- Cd: electron–phonon coupling constant (experimental) 0.4
- Nb3Ge (amorphous, film, approximate value, McMillan): electron–phonon coupling constant (experimental) 0.6
- Hg (solid, tunnelling): electron–phonon coupling constant (experimental) 1.6
- Zn (McMillan): electron–phonon coupling constant (experimental) 0.43
- V3Ga: electron–phonon coupling constant (experimental) 1.1
- Nb0.6Mo0.4 (bcc, from Tc and Debye temperature, mu* = 0.13 assumed, McMillan): electron–phonon coupling constant (experimental) 0.41
- Nb (from proximity-model fit to tunnelling data, uncertainty 0.2, fit not unique, tunnelling): electron–phonon coupling constant (experimental) 1.2
- V3Si: electron–phonon coupling constant (experimental) 1.1
- Ga (amorphous, approximate, strongly disordered): electron–phonon coupling constant (experimental) 2
- Nb0.6Re0.1Zr0.1Hf0.1Ti0.1 (Im-3m, bcc): electron–phonon coupling constant (experimental) 0.7
- Cd (point-contact (transport-like) lambda, free-electron model): electron–phonon coupling constant (experimental) 0.44
- Pb (film, from relaxation rate using literature mean-square phonon frequency, 298 K): electron–phonon coupling constant (experimental) 1.4